## CuAu (P4/mmm, at 644 nm, tetraauricupride)
Measured results
reflectance: 84.9 %

## Fe (at 1000 nm, band 0.9-1.1 um, 298 K)
Measured results
reflectance: 65 %

## Cu6TlSe4 (at 400 nm, sabatierite, R1 of anisotropic section)
Measured results
reflectance: 31.1 %

## Fe (at 600 nm, mean of natural iron samples, polished section)
Measured results
reflectance: 53.5 %